Experimental results

CdAu (364 K) | experimental | unit cell a = 3.332 Å
Zn(NH4)2(PO3)4 | experimental | unit cell a = 11.27 Å, b = 12.79 Å, c = 7.758 Å
Mg9(SiO4)4(OH)2 (hydroxyl-clinohumite, P21/b setting, monoclinic angle alpha 100.6 deg) | experimental | unit cell a = 4.747 Å, b = 10.284 Å, c = 13.695 Å
ZrC0.97 (Fm-3m, NaCl type, 296 K) | experimental | unit cell a = 4.699 Å